Values from experiment

## ErOs2Si2
Experimental results
Néel temperature: 4 K

## NdB4 (P4/mbm, UB4 type)
Experimental results
Néel temperature: 7 K

## NdNiO3 (perovskite, first-order, coincides with insulator-metal transition)
Experimental results
Néel temperature: 201 K

## V5Se8 (powder)
Experimental results
Néel temperature: 25.5 K

## LaFeO3
Experimental results
Néel temperature: 738 K

## Er2Ni21.8B6.3 (Fm-3m)
Experimental results
Néel temperature: 0.61 K

## Ho (onset of helical order)
Experimental results
Néel temperature: 132 K

## CeAl2 (cubic)
Experimental results
Néel temperature: 3.8 K

## NdCrO3 (Pnma, Cr sublattice)
Experimental results
Néel temperature: 224 K

## FeS (layered hexagonal)
Experimental results
Néel temperature: 613 K

## NiO (rocksalt, bulk)
Experimental results
Néel temperature: 525 K

## Ba1.2Mn8O16 (hollandite (alpha-MnO2 type))
Experimental results
Néel temperature: 40 K